Reported measurements

composition, source, superconducting temperature [K]
"Bi2CaSr2Cu2O8 (ceramic, Bi-2122, zero resistance and diamagnetic onset)", measured, 81
"K2.75Ba0.25C60 (Fm-3m, fcc)", measured, 15
Ba24Si100, measured, 1.4
Ti45Nb40Si15 (amorphous), measured, 5.1